According to lab measurements, KCl has a bulk modulus of 17 GPa.
In the laboratory, MnS (powder, alabandite) shows a bulk modulus of 72 GPa.
In the laboratory, BP (F-43m, zincblende) shows a bulk modulus of 170 GPa.
According to lab measurements, AgMg (beta', 77 K) has a bulk modulus of 69 GPa.
In the laboratory, KCl (Pm-3m, CsCl structure, high-pressure phase, equation-of-state fit extrapolated to zero pressure) shows a bulk modulus of 22 GPa.
In the laboratory, LiF (cubic, from single-crystal elastic constants, 295 K) shows a bulk modulus of 70 GPa.
According to lab measurements, Co has a bulk modulus of 190 GPa.
According to lab measurements, CaO (adiabatic, 298 K) has a bulk modulus of 114 GPa.
According to lab measurements, Li (Im-3m, bcc) has a bulk modulus of 13 GPa.
In the laboratory, TiN (Fm-3m, rock-salt) shows a bulk modulus of 318 GPa.
According to lab measurements, V3Ge (adiabatic, 298 K) has a bulk modulus of 169 GPa.
According to lab measurements, Pd (Fm-3m, fcc, adiabatic, 293 K) has a bulk modulus of 189 GPa.
According to lab measurements, TiC (Fm-3m, rock-salt) has a bulk modulus of 242 GPa.
In the laboratory, KCl (Fm-3m, rock salt, isothermal, 298 K) shows a bulk modulus of 18 GPa.
In the laboratory, ZnFe2O4 (Fd-3m, franklinite, adiabatic, synthetic crystal) shows a bulk modulus of 182 GPa.
According to lab measurements, Zn0.7Mn0.3Te (F-43m, zincblende) has a bulk modulus of 44 GPa.
According to lab measurements, V (Im-3m, bcc) has a bulk modulus of 156 GPa.
According to lab measurements, Al0.1CoCrFeNi (polycrystal, fcc, cold-rolled 50%, textured, along rolling direction) has a bulk modulus of 183 GPa.
According to lab measurements, Si has a bulk modulus of 98 GPa.
In the laboratory, Ni (Fm-3m, fcc) shows a bulk modulus of 180 GPa.
According to lab measurements, La0.83Sr0.17MnO3 (zero field, below 285 K structural transition, 200 K) has a bulk modulus of 126 GPa.
According to lab measurements, SiO2 (quartz) has a bulk modulus of 38 GPa.
In the laboratory, KBr (Fm-3m, NaCl structure, 298 K) shows a bulk modulus of 15 GPa.
In the laboratory, GeO2 (quartz structure, isothermal, fitted pressure derivative 16.8) shows a bulk modulus of 26 GPa.